Experimental results

Experiment gives Mg2(UO2)6(SO4)3(OH)10(H2O)16 (at 589 nm, magnesium zippeite, single value) a refractive index of 1.8.

Experiment gives K2Ca4Al8(PO4)8(OH)10(H2O)9 (at 589 nm, englishite, along c) a refractive index of 1.6.

Experiments find that SiO2 (at 435.8 nm, quartz, along c, 291 K) has a refractive index of 1.6.

Experiment gives Y2O3 (film, sol-gel coating) a refractive index of 1.8.

Experiment gives SiO2 (amorphous, at 435.8 nm, fused rock crystal) a refractive index of 1.5.

Experiments find that CaZnAsO4(OH) (P212121, at 589 nm, austinite, greatest principal value) has a refractive index of 1.8.

Experiment gives Li(N2H5)SO4 (at 546 nm, along c, 298 K) a refractive index of 1.5.

Experiments find that ZnS (powder, pigment, average index) has a refractive index of 2.4.

Experiments find that KBr (at 500 nm, 298 K) has a refractive index of 1.6.

Experiments find that Sc2O3 (film, at 550 nm) has a refractive index of 1.9.

Experiment gives CsI (at 550 nm, Tl-doped scintillator, at peak emission) a refractive index of 1.8.

Experiments find that C (Fd-3m, at 2500 nm, diamond) has a refractive index of 2.4.

Experiment gives ZnSe (nominal over transparency range) a refractive index of 2.5.

Experiment gives SiO2 (amorphous, film, at 1550 nm, approximate) a refractive index of 1.4.

Experiments find that Si (film, at 5000 nm) has a refractive index of 3.7.

Experiment gives PbTiO3 (film) a refractive index of 2.5.

Experiment gives MnSeO3(H2O)2 (P21/c, at 589 nm, monoclinic, least principal value) a refractive index of 1.6.

Experiment gives Li2K4Si6O15 (at 589 nm, greatest principal value) a refractive index of 1.5.

Experiment gives Rb2Mg(SO4)2(H2O)6 (at 589 nm, Tutton's salt, least principal value) a refractive index of 1.5.

Experiments find that ZnS (film, at 633 nm) has a refractive index of 2.4.

Experiments find that RbH2AsO4 (at 589 nm, along c) has a refractive index of 1.5.

Experiment gives Nd2GeO5 (at 589 nm, least principal value) a refractive index of 1.9.

Experiments find that La2O3 (film, at 2000 nm, evaporated, substrate about 300 C) has a refractive index of 1.9.

Experiment gives Sb2O3 (at 589.6 nm, orthorhombic (valentinite), greatest principal value) a refractive index of 2.4.